Values from experiment

- CuTe2Br (spectral reflectance, 298 K): optical gap (experimental) 1.2 eV